- Ni (standard enthalpy of atomisation at 298.15 K, 298 K): cohesive energy (experimental) 430 kJ/mol
- Mg (enthalpy of sublimation): cohesive energy (experimental) 148 kJ/mol
- La (atomisation enthalpy at 298 K from standard-state element, 298 K): cohesive energy (experimental) 431 kJ/mol
- K (standard enthalpy of sublimation (atomization)): cohesive energy (experimental) 89 kJ/mol
- Rh (atomisation enthalpy at 298.15 K, 298 K): cohesive energy (experimental) 557 kJ/mol
- Sr (atomisation enthalpy at 298.15 K, 298.15 K): cohesive energy (experimental) 164 kJ/mol
- B (enthalpy of atomization from standard state, 298 K): cohesive energy (experimental) 563 kJ/mol
- Cd (atomization enthalpy at 298 K, 298 K): cohesive energy (experimental) 112 kJ/mol